Laboratory data

Experiments find that NaLiFePO4F (orthorhombic) has a unit cell of a = 5.075 Å, b = 13.66 Å, c = 11.135 Å.